Values from experiment

As measured, Cd2P2Se6 (rhombohedral, experimental) is found to have a density of 5.03 g/cm³.